Reported measurements

## Al2O3 (approximate)
Lab-measured results
melting point: 2040 °C

## ThB4 (P4/mbm, UB4 type, approximate)
Lab-measured results
melting point: 2500 °C

## Nb5Si3 (tetragonal)
Lab-measured results
melting point: 2500 °C

## La2Te3 (I-43d, Th3P4 type)
Lab-measured results
melting point: 1450 °C

## Lu2Si2O7 (congruent)
Lab-measured results
melting point: 1900 °C

## As2O3 (cubic (arsenolite))
Lab-measured results
melting point: 278 °C

## O2 (solid, approximate)
Lab-measured results
melting point: -219 °C

## LaSi2 (β)
Lab-measured results
melting point: 1520 °C

## CuSe2 (incongruent, to CuSe and selenium melt)
Lab-measured results
melting point: 343 °C

## Cr23C6 (Fm-3m, D8_4, incongruent)
Lab-measured results
melting point: 1520 °C

## Ni2Si (approximate)
Lab-measured results
melting point: 1250 °C

## PbCl2
Lab-measured results
melting point: 500 °C

## SeO2 (tetragonal)
Lab-measured results
melting point: 340 °C

## K15Na6Al7F42
Lab-measured results
melting point: 952 °C

## BeO (hexagonal)
Lab-measured results
melting point: 2540 °C

## Xe2F3SbF6
Lab-measured results
melting point: 159 °C

## Ga2Se3 (approximate)
Lab-measured results
melting point: 1020 °C

## H3AsO4(H2O)0.5
Lab-measured results
melting point: 35 °C

## Y2O3 (Ia-3)
Lab-measured results
melting point: 2450 °C

## BaB6 (Pm-3m, CaB6 type)
Lab-measured results
melting point: 2270 °C

## CsMnBr3 (congruent)
Lab-measured results
melting point: 554 °C

## Hg2I2 (approximate)
Lab-measured results
melting point: 290 °C

## KNbO3 (incongruent)
Lab-measured results
melting point: 1040 °C

## Sc (β)
Lab-measured results
melting point: 1541 °C